compound	work function (experimental) [eV]
Gd	3.1
Cr5B3	2.7
W (effective value, near-uniform surface of (112) and (110) faces)	5.2
Cu	4.5
Bi (relatively uncertain)	4.2
Bi	4.2
Ir ((111) face, fcc)	5.8
ZrO2 (effective work function, 2000 K)	4.2
Rb	2.1
Zn (polycrystal, not well substantiated)	4.3
Zn (value at 0 K)	4.3
Ce2S3 (1500 K)	3.7